Laboratory data

composition, source, density [g/cm³]
"Pu (epsilon, solid at the melting point, 914 K)", experimental, 16.24
"Co2P (Pnma, C23)", experimental, 7.5
"KFeS2 (C2/c, X-ray density)", experimental, 2.66
"Fe7C3 (ferromagnetic, from 0-7 GPa compression fit, 300 K)", experimental, 7.62
"FeS2 (Pnnm, marcasite, X-ray density)", experimental, 4.906
PbSO4 (anglesite), experimental, 6.2
"ZnSO4(H2O)7 (goslarite, 298 K)", experimental, 1.978
"Pu (α, monoclinic, 298 K)", experimental, 19.74
TeI4 (288 K), experimental, 5.05
"MgO (polycrystal, hot-pressed)", experimental, 3.58
"KAl2AlSi3O10(OH)2 (muscovite, specific gravity)", experimental, 2.8
"CuPb(TeO3)2(H2O) (choloalite, measured specific gravity)", experimental, 6.4